Values from experiment

compound & method & thermal conductivity [W/(m K)] \\
\hline
Tl (superconducting state; typical value, depends on purity and specimen size, 0.2 K) & experiment & 0.06 \\